Experimental results

Q: What pressure derivative of the bulk modulus has been measured for Cu?
A: 4.9.

Task: give the experimental result for CaMgSi2O6 (Ca-pyroxene, adiabatic derivative of adiabatic modulus, corrected from isothermal).
Answer: pressure derivative of the bulk modulus 4.2